Laboratory data

## Li (polycrystal, purity listed as 92.5%, for Zn, 333 to 448 K)
Experimental results
diffusion prefactor D0: 0.57 cm²/s

## Si (intrinsic, defect-free, high temperature, for H)
Experimental results
diffusion prefactor D0: 0.0094 cm²/s

## CdTe (for Cd, 783 to 1193 K)
Experimental results
diffusion prefactor D0: 16 cm²/s

## Co0.805Ni0.195 (for Co, 1436 to 1666 K)
Experimental results
diffusion prefactor D0: 0.99 cm²/s